Experimental results

In0.96Pb0.04 by measurement -> superconducting temperature 3.68 K
Ba(Fe0.92Co0.08)2As2 (annealed at 800 C for two weeks) by measurement -> superconducting temperature 25 K
Fe0.1Zr0.9 (P63/mmc, A3, solid solution) by measurement -> superconducting temperature 1 K
Mo0.221Re0.222Ru0.278Pd0.102Pt0.183 (P63/mmc, hcp) by measurement -> superconducting temperature 1.64 K
La2C3 (I-43d, Pu2C3 type) by measurement -> superconducting temperature 13.2 K
Bi2.2Sr2Ca0.8Cu2O8 (orthorhombic, unspecified oxygen excess delta) by measurement -> superconducting temperature 84 K
BaMo6Se8 (Chevrel) by measurement -> superconducting temperature 2.7 K
B2LaRh3 (hP6 CaCu5 type) by measurement -> superconducting temperature 2.82 K
La2.75Ba3.25Cu6O14 (onset, approximate; nominal composition, oxygen excess delta not analysed) by measurement -> superconducting temperature 55 K
AsSn by measurement -> superconducting temperature 3.65 K
Nb3Si (Pm-3n, A15) by measurement -> superconducting temperature 19 K
Sr2CuO3 (I4/mmm, maximum Tc, oxygen content 3+δ) by measurement -> superconducting temperature 70 K
Nb0.8Ta0.2 by measurement -> superconducting temperature 7.51 K
Ti0.27Zr0.30Nb0.43 (as-cast) by measurement -> superconducting temperature 8.6 K
Tl0.5Pb0.5Sr2Y0.25Ca0.75Cu2O7 (polycrystal) by measurement -> superconducting temperature 95 K
Bi2Sr2CaCu2O8 (optimally doped, oxygen content not determined, annealed in 1e-4 MPa oxygen) by measurement -> superconducting temperature 90 K